Values from experiment

In the laboratory, YAlO3 (GdFeO3 type) shows a unit cell of a = 5.33 Å, b = 7.375 Å, c = 5.18 Å. According to lab measurements, MgAl2O4 (Fd-3m, spinel) has a unit cell of a = 8.086 Å. According to lab measurements, CrOOH (R-3m, grimaldiite) has a unit cell of a = 2.984 Å, c = 13.4 Å. In the laboratory, Tl2Ba2CuO6 (Tl-2201) shows a unit cell of c = 23.2 Å. According to lab measurements, Mn0.47Mo1.06V0.94O6 (brannerite type) has a unit cell of a = 9.412 Å, b = 3.643 Å, c = 6.767 Å. In the laboratory, Tl2Ba2Ca2Cu3O10 (Tl-2223, tetragonal) shows a unit cell of c = 35.8 Å. According to lab measurements, Ca5Si6O16(OH)2(H2O)2 (riversideite) has a unit cell of a = 5.571 Å, b = 3.641 Å, c = 18.79 Å. According to lab measurements, GdI3 (R-3) has a unit cell of a = 7.55 Å, c = 20.8 Å. In the laboratory, VN (fcc) shows a unit cell of a = 4.1 Å. In the laboratory, Ca3SnO (Pm-3m, antiperovskite) shows a unit cell of a = 4.834 Å. In the laboratory, B2CN (orthorhombic) shows a unit cell of a = 4.776 Å, b = 4.585 Å, c = 3.629 Å. According to lab measurements, Ba3FeRu2O9 (P63/mmc) has a unit cell of c = 14.06 Å.